By experiment, one obtains for AuSbTe2 (amorphous, film, at 650 nm) an extinction coefficient of 3.2. By experiment, one obtains for Si (at 248 nm) an extinction coefficient of 3.6. By experiment, one obtains for Cu (at 600 nm, bulk copper) an extinction coefficient of 3.2867. By experiment, one obtains for SiO2 (at 100000 nm, α-quartz, along c) an extinction coefficient of 0.000477. By experiment, one obtains for Cu (at 589.29 nm) an extinction coefficient of 2.8013. By experiment, one obtains for Pt (film, at 650 nm) an extinction coefficient of 4.2. By experiment, one obtains for Ag (at 640 nm) an extinction coefficient of 4.432. By experiment, one obtains for Ni (at 1030 nm, 298 K) an extinction coefficient of 5.1. Measurements on Ni (at 1550 nm) yield an extinction coefficient of 6.82. By experiment, one obtains for B4C (at 589 nm, trigonal) an extinction coefficient of 0.54. By experiment, one obtains for Ge (at 580 nm, bulk sample) an extinction coefficient of 1.8. Measurements on Ir (at 2480 nm) yield an extinction coefficient of 14.06. By experiment, one obtains for Au (film, at 4830 nm, electrolytically deposited) an extinction coefficient of 33. By experiment, one obtains for Fe (at 2480 nm) an extinction coefficient of 8.02. Measurements on Cu (at 660 nm) yield an extinction coefficient of 4.0692. Measurements on C (at 488 nm, graphite, along c) yield an extinction coefficient of 0.64. Measurements on Al (at 1000 nm) yield an extinction coefficient of 10.7. By experiment, one obtains for Ge (at 206.6 nm) an extinction coefficient of 2.63. Measurements on Li (at 633 nm) yield an extinction coefficient of 2.9248. By experiment, one obtains for WSi2 (I4/mmm, at 193.7 nm, C11b, along c) an extinction coefficient of 2.461. Measurements on Fe (at 633 nm) yield an extinction coefficient of 3.31. By experiment, one obtains for Ta (at 632.8 nm) an extinction coefficient of 2.6. By experiment, one obtains for Cu (film, at 24.8 nm) an extinction coefficient of 0.134. Measurements on SiC (at 9800 nm, 298 K) yield an extinction coefficient of 0.01. Measurements on Au (film, at 2000 nm) yield an extinction coefficient of 13.9. By experiment, one obtains for Au (at 1000 nm, fcc) an extinction coefficient of 6.044. Measurements on Au (at 400 nm, 298 K) yield an extinction coefficient of 1.96. Measurements on Al (at 193 nm) yield an extinction coefficient of 2.28. By experiment, one obtains for Al2O3 (amorphous, at 12.4 nm) an extinction coefficient of 0.0332. Measurements on Ag (film, at 550 nm, wavelength approximate) yield an extinction coefficient of 3.32. By experiment, one obtains for Mo (at 633 nm) an extinction coefficient of 3.55. By experiment, one obtains for InP (at 590.4 nm, 524 K) an extinction coefficient of 0.46403.